Values from experiment

composition, source, Curie temperature [K]
GdCo12B6, measured, 162
Au2MnAl, measured, 230
"Fe5Si3 (P63/mcm, D8_8 (Mn5Si3 type))", measured, 376
"Ni50Mn35In15 (film, austenite, austenite phase, 153 nm sputtered film on Si, 200 Oe)", measured, 291